Laboratory data

## KZr2(PO4)3 (R-3c, for P-O)
Measured results
bond length: 1.52 Å

## Er5(BO3)2F9 (C2/c, shortest Er-F distance, for Er-F, 293 K)
Measured results
bond length: 2.209 Å

## Nb2O5 (C2/c, B, shortest of six Nb-O distances in octahedron, for Nb-O, 298 K)
Measured results
bond length: 1.81 Å

## CsMnF3 (hexagonal, mean Mn-F distance, for Mn-F)
Measured results
bond length: 2.13 Å

## ZrO2 (P21/c, monoclinic, average over sevenfold Zr-O shell, for Zr-O)
Measured results
bond length: 2.16 Å

## Be4TeO7 (F-43m, powder, cubic, for Te-O)
Measured results
bond length: 1.92 Å

## MnOOH (manganite (γ), mean of four short bonds, for Mn-O)
Measured results
bond length: 1.923 Å

## Fe2SiO4 (Pnma, olivine, mean over SiO4 tetrahedron, for Si-O, 297 K)
Measured results
bond length: 1.628 Å

## Ba2CuF6 (Cmce, powder, shortest of three unequal Cu-F distances in elongated octahedron, for Cu-F, 298 K)
Measured results
bond length: 1.85 Å

## LaB6 (Pm-3m, CaB6 type, intraoctahedral B-B distance, for B-B)
Measured results
bond length: 1.765 Å

## CaCu3Mn4O12 (Im-3, cubic perovskite-like, for Ca-O)
Measured results
bond length: 2.56 Å

## DyBa2Cu3O7 (Pmmm, orthorhombic, Cu(1)-O(1) bond, for Cu-O)
Measured results
bond length: 1.838 Å

## VO2 (diaspore structure, metal-metal distance within a column, for V-V)
Measured results
bond length: 2.92 Å

## TiO2 (P42/mnm, rutile, for Ti-O, 873 K)
Measured results
bond length: 1.961 Å

## AlPO4(H2O)1.5 (Pbca, mean for tetrahedral Al(1), for Al-O)
Measured results
bond length: 1.734 Å

## Cu(NO3)2 (O at 2.0 A from Cu, for N-O)
Measured results
bond length: 1.32 Å

## KAuF6 (for Au-F)
Measured results
bond length: 1.882 Å

## Mg2SiO4 (Pnma, forsterite, mean over SiO4 tetrahedron, for Si-O, 803 K)
Measured results
bond length: 1.634 Å

## CsH3(SeO4)2 (mean Se-O to non-hydroxyl oxygen, H2SeO4 unit, for Se-O)
Measured results
bond length: 1.588 Å

## Cd (for Cd-Cd, in the basal plane)
Measured results
bond length: 2.98 Å

## KNbO3 (mean of 12 K-O, for K-O)
Measured results
bond length: 2.84 Å

## BaCoF4 (Cmc21, for Ba-F)
Measured results
bond length: 2.635 Å

## K2CuCl4(H2O)2 (two short bonds of distorted octahedron, for Cu-Cl)
Measured results
bond length: 2.29 Å

## NiSO3(H2O)6 (R3, hexagonal, to water molecule I, for Ni-O)
Measured results
bond length: 2.05 Å